Reported measurements

compound	bond length (measured) [Å]
SeF3Nb2F11 (shortest of three bonds in SeF3 cation, for Se-F)	1.6
RhAs3 (Im-3, skutterudite, shorter edge of anion ring, for As-As, 298 K)	2.5
Fe2O3 (γ, maghemite, defect inverse spinel, octahedral site, for Fe-O)	2
KAlSi3O8 (P-1, microcline, mean of T2o site, for Si-O)	1.6
CuSO4(H2O)5 (water H2O(9), second H, for O-H)	0.96
Ho7NiI12 (R-3, shortest Ho-Ho in cluster, for Ho-Ho, 293 K)	3.7
NpO2 (for Np-O)	2.4
Rh2O3 (R-3c, Al2O3 type (corundum), mean distance, six-coordinate metal, for Rh-O)	2
Mg (P63/mmc, hcp, for Mg-Mg, 298 K)	3.2
AgAuTe4 (sylvanite, shortest of distorted octahedron, for Au-Te)	2.7
CdSe (P63mc, wurtzite, three equivalent bonds not along c, for Cd-Se)	2.6
MgSiO3 (perovskite, mean of six, for Si-O)	1.8
Ge (Fd-3m, diamond, stated as at the melting point, for Ge-Ge)	2.5
OsF5 (four shorter of six M-F distances in octahedron, for Os-F)	1.8
KHSO4 (mercallite, mean of 9 K-O, second K site, for K-O)	2.8
CaFeSi2O6 (C2/c, hedenbergite, C-centered clinopyroxene, mean of 8, M2 site, for Ca-O)	2.5